Measured properties

formula	magnetic order (experimental)
Fe64Al16Si20 (Im-3m, powder, bcc, disordered, mechanically alloyed, with some paramagnetic sites, 298 K)	ferromagnetic
Cr (incommensurate spin-density wave, period about 22 unit cells)	antiferromagnetic
FeO (rock-salt)	antiferromagnetic
CeIn3 (Pm-3m, AuCu3 type)	antiferromagnetic